compound & method & shear modulus [GPa] \\
\hline
Mg2SiO4 (Imma, wadsleyite (β), aggregate average from single-crystal moduli) & experiment & 114 \\
CaWO4 (tetragonal, Hill average of measured adiabatic single-crystal elastic constants, 293 K) & experiment & 37.23 \\